- PbSe (slow diffusion flux, for Na): activation energy of diffusion (experimental) 1.74 eV
- Nb (1H isotope, above 230 K, for H): activation energy of diffusion (experimental) 0.106 eV
- Si (interstitial oxygen, migration energy, for O): activation energy of diffusion (experimental) 2.44 eV
- Si (neutral-vacancy component, for As): activation energy of diffusion (experimental) 3.44 eV
- Ag (single-vacancy process, for Ag): activation energy of diffusion (experimental) 1.76 eV
- CsCl (for Xe, 763 to 873 K): activation energy of diffusion (experimental) 0.9 eV
- GaAs (Be below 1e19 cm-3, for Be): activation energy of diffusion (experimental) 1.95 eV
- InP (rapid thermal processing, Zn3P2 film source, for Zn, 793 to 873 K): activation energy of diffusion (experimental) 1.46 eV
- Si (for Ga): activation energy of diffusion (experimental) 3.5125 eV
- GaAs (fast component, bulk region, for Ag, 773 to 1433 K): activation energy of diffusion (experimental) 0.8 eV
- Al (for Zn, 676 to 832 K): activation energy of diffusion (experimental) 1.32 eV
- Si (singly negative vacancy term, at n = ni, for P): activation energy of diffusion (experimental) 4 eV